Values from experiment

Task: give the experimental result for SiC (P63mc, 6H, donor, quasi-cubic k1 C site, for N).
Answer: defect level below the conduction band 137.6 meV

Q: What defect level below the conduction band has been measured for GaP (donor, for Sn)?
A: 69 meV.

Task: give the experimental result for Ge (donor, ground state 1s(A1), for Bi).
Answer: defect level below the conduction band 12.75 meV

Q: What defect level below the conduction band has been measured for C (diamond, donor, phosphorus-related, for P)?
A: 630 meV.

Q: What defect level below the conduction band has been measured for GaP (interstitial donor A, ionization energy, approximate, for Li)?
A: 56 meV.

Q: What defect level below the conduction band has been measured for GaP (donor, P site, low temperature, for Te)?
A: 93 meV.

Q: What defect level below the conduction band has been measured for SiC (P63mc, 6H, donor, shallowest reported, for N, 300 K)?
A: 85 meV.

Q: What defect level below the conduction band has been measured for Ge (donor, substitutional, at liquid-helium temperature, for P)?
A: 12.7 meV.

Q: What defect level below the conduction band has been measured for Si (shallow donor, neutron-irradiated, hydrogen-grown float-zone, annealed at 450 C, for hydrogen-related defect)?
A: 26 meV.

Task: give the experimental result for C (Fd-3m, diamond, donor, for P).
Answer: defect level below the conduction band 590 meV

Q: What defect level below the conduction band has been measured for GaN (film, donor, ion-implanted and annealed, about 25% compensation assumed, for S)?
A: 48 meV.

Q: What defect level below the conduction band has been measured for Si (shallow donor, for As)?
A: 53 meV.